Laboratory data

| composition | bulk modulus [GPa], experimental |
|---|---|
| Na (bcc) | 6.4 |
| Ti3GeC2 | 169 |
| SiO2 (amorphous, fused silica, isothermal, from finite-strain fit to compression data, 298 K) | 37 |
| ZnTe (F-43m, zincblende) | 48 |